Laboratory data

Experiment gives Ca2P2O7 (α, 298 K) a formation enthalpy of -3340 kJ/mol.